Measured properties

formula, source, melting point [°C]
Ca3SiO5 (incongruent), lab-measured, 2070
SO2(NH2)2, lab-measured, 93
Nb5Si3, lab-measured, 2480
NaOH(H2O)3.5, lab-measured, 15
Cu2S, lab-measured, 1140
Bi2WO6, lab-measured, 1040
Cu(NO3)2 (orthorhombic), lab-measured, 255
"TaGe2 (P6222, CrSi2 type (C40), incongruent, to Ta2Ge and Ge-rich liquid)", lab-measured, 1280